Reported measurements

composition	diffusion prefactor D0 (measured) [cm²/s]
Ge (for H, 1073 to 1183 K)	0.0027
W (for C, 2073 to 3073 K)	0.0092
Cu (for Cd, 998 to 1223 K)	0.94
U (polycrystal, γ, for Au, 1058 to 1280 K)	0.0049
Ta0.3W0.7 (polycrystal, intrinsic diffusion coefficient, for W, 1573 to 2373 K)	0.17
Bi2Se3 (for Sn)	0.0004
Fe2O3 (lattice diffusion, for O)	2
Ta (Im-3m, bcc, dilute H, below 200 K, for H)	2e-06
Ti (β, for C, 1223 to 1423 K)	108
CoO (self-diffusion, oxygen pressure 0.21 atm, for Co)	0.0052
Fe0.9V0.1 (α, chemical diffusion, for V, 1223 to 1523 K)	1.1
GaAs (undoped, excess As pressure, for Sn)	3.2
InSb (for Se)	1.6
Cu (for Ag, 853 to 1253 K)	0.61
Nb (dilute, for Co, 1823 to 2273 K)	0.74
Si (interstitial diffusion, intrinsic Si, for V, 873 to 1473 K)	0.009
Fe0.96Zn0.04 (α, chemical diffusion, paramagnetic region, for Zn, 1072 to 1169 K)	19
W (polycrystal, for Mo, 1973 to 2373 K)	0.3
Si (for Al)	1.8
Fe0.8514Ni0.1486 (polycrystal, for Cr, 1298 to 1548 K)	2
LiF (lower-temperature range, for Li, 633 to 833 K)	4.5e-07
Pb (150 C to melting point, for Cd)	0.41
Ge (for Ge)	25
Li (polycrystal, for Zn, 333 to 448 K)	0.57